compound	magnetic order (experimental)
CsBaFe3F12	antiferromagnetic
YFe2O4 (powder, oxygen-deficient, weak parasitic moment)	antiferromagnetic